Experimental results

formula, source, Curie-Weiss temperature [K]
VF2(H2O)4 (82 to 290 K), measured, 0
"UAuPt4 (F-43m, polycrystal, AuBe5 type, fit above 150 K)", measured, -154
"Sr2VO4 (polycrystal, tetragonal, Curie-Weiss fit above 100 K)", measured, 47
CoF2, measured, -48
MnS (β), measured, -982
"CeFe4Al8 (I4/mmm, ThMn12 type)", measured, 23
Rh2MnIn (B2), measured, 81
CoUO4 (Imma), measured, -23
Y3Ni13B2, measured, 79
Mn0.25NbS2 (fit below 650-700 K), measured, 119
NdS1.47 (1e+20 carriers per cm³), measured, 13
"DyPd2Si (Pnma, Fe3C type)", measured, 6
"U2Os3Al9 (Y2Co3Ga9 type, along [001])", measured, -148
Rb2FeF5, measured, -125
NdOs2Si2, measured, 19
"HoH3.06 (hexagonal, hcp Ho sublattice)", measured, -8
Ba0.5La0.5Mn0.5Ti0.5O3 (cubic perovskite), measured, 125
YbCu2Si2 (along a), measured, -160
Co0.52Ga0.48 (slow-cooled), measured, -60
"FeIn2S4 (Fd-3m, spinel)", measured, -122
Mn0.65Rh0.35, measured, 497
"Gd3Al5O12 (Ia-3d, garnet, 5 to 20 K)", measured, -3
"Mn0.03Bi1.97Se3 (approximate, field 1.5 kOe in crystal plane, for Mn)", measured, -7.9
"Au0.9886Mn0.0114 (annealed spin-glass alloy, Curie-Weiss fit between T0 and 2T0)", measured, 1